compound	static permittivity (experimental)
Ba2ZnWO6 (ceramic, at 6.8 GHz, sintered at 1330 C)	29